Task: give the experimental result for Pb5(AsO3)3Cl (at 589 nm, finnemanite).
Answer: birefringence 0.01

Task: give the experimental result for BaCO3 (at 589 nm, witherite).
Answer: birefringence 0.15

Q: What birefringence has been measured for Cs2Fe(SO4)2(H2O)6 (at 589 nm, monoclinic Tutton's salt)?
A: 0.0091.